composition, source, unit cell
Cu5HoS4 (hexagonal), measured, "a = 11.63 Å, c = 6.46 Å"
Na4AuCoO5 (monoclinic cell setting), measured, "a = 5.56 Å, b = 10.42 Å, c = 5.56 Å"
"SrLaNiO4 (I4/mmm, K2NiF4 type)", measured, "a = 3.8 Å, c = 12.51 Å"
"CuIn0.7Ga0.3Se2 (I-42d, chalcopyrite)", measured, a = 5.72 Å